Reported measurements

According to lab measurements, TiB2 (ceramic, HK0.1, density above 95%, 1273 K) has a Knoop hardness of 700 kgf/mm². In the laboratory, NbC (Fm-3m, rock salt (B1), mean value) shows a Knoop hardness of 2470 kgf/mm². According to lab measurements, SiC (ceramic, hot pressed, 100 g load, 297 K) has a Knoop hardness of 2500 kgf/mm². In the laboratory, Y3Al5O12 (Ia-3d, garnet, Nd-doped) shows a Knoop hardness of 1220 kgf/mm². In the laboratory, SiO2 (amorphous, 100 g load) shows a Knoop hardness of 800 kgf/mm². According to lab measurements, WC (298 K) has a Knoop hardness of 2190 kgf/mm². According to lab measurements, SiC (grains in a bonded ceramic) has a Knoop hardness of 2700 kgf/mm². According to lab measurements, Al2O3 (R-3c, corundum, melt grown, indenter axis parallel to c, after thermal treatment, along c) has a Knoop hardness of 2150 kgf/mm². In the laboratory, MgO (ceramic, 298 K) shows a Knoop hardness of 500 kgf/mm². In the laboratory, Al2O3 shows a Knoop hardness of 2250 kgf/mm². According to lab measurements, Al2O3 (ceramic) has a Knoop hardness of 1800 kgf/mm². According to lab measurements, MgAl2O4 (spinel, 1000 g load) has a Knoop hardness of 1140 kgf/mm². According to lab measurements, YAlO3 (along a) has a Knoop hardness of 977 kgf/mm². In the laboratory, ZnSe (polycrystal, hot-pressed) shows a Knoop hardness of 150 kgf/mm². In the laboratory, NaAlSi3O8 (albite) shows a Knoop hardness of 490 kgf/mm². In the laboratory, Ge shows a Knoop hardness of 600 kgf/mm².